Experimental results

- Na (bcc, for Na): activation energy of diffusion (measured) 0.45 eV